formula	optical gap (experimental) [eV]
AsSe (amorphous, approximate)	2.0
TiO2 (I41/amd, powder, anatase, from absorption edge onset near 400 nm, hydrothermal powder, UV-vis diffuse reflectance)	3.1
Bi2Te3 (infrared absorption edge, 293 K)	0.1
NaH3(SeO3)2 (α, optical absorption edge, 293 K)	5.0
Ba0.7Sr0.3TiO3 (film, direct allowed, lowest annealing temperature, on SiO2/Si, Tauc plot)	4.2
TiO2 (I41/amd, powder, anatase, co-doped with 1.66 at% Mo and 2.56 at% C, from absorption edge at 417 nm, UV-vis diffuse reflectance)	3.0
Al2O3 (α, VUV absorption edge, 298 K)	8.8
ZnSe (film, 271 nm thick, sputtered at 100 W, ellipsometry)	2.6
SnSe (approximate value, absorption spectroscopy)	0.9
Ge2Sb2Te5 (amorphous, film, undoped, as-deposited, spectrophotometry and ellipsometry)	0.6
ZnO (P63mc, film, wurtzite, direct-gap plot, excitonic edge, 50 nm layer between Zn0.6Mg0.4O, optical transmittance, 298 K)	3.3
Mg0.23Zn0.77O (P63mc, film, wurtzite, direct, film on quartz, transmission, 298 K)	3.7